Experimental results

Experiment gives Mn (293 K) a bulk modulus of 118 GPa.